Experiment gives SiC (15R) a unit cell of c = 37.7 Å. Experiments find that TlBa2Ca4Cu5O13 (1245) has a unit cell of c = 22.3 Å.